Reported measurements

[measured] Y3Ga0.9In0.3Fe3.8O12 (garnet, 293 K): saturation magnetisation = 0.05 T